(NH4)3PO4(H2O)3 (average, for P-O) | measured | bond length 1.536 Å
TiO2 (Pbca, brookite, Ti-O(Ic) bond, for Ti-O, 553 K) | measured | bond length 2 Å
Ti2O3 (R-3c, corundum type, for Ti-O) | measured | bond length 2.03 Å
HfO2 (monoclinic, bond IIa of HfO7 polyhedron, for Hf-O) | measured | bond length 2.17 Å